Measurements on Au yield a vacancy formation energy of 91 kJ/mol.
Measurements on Ni (Fm-3m, fcc) yield a vacancy formation energy of 172 kJ/mol.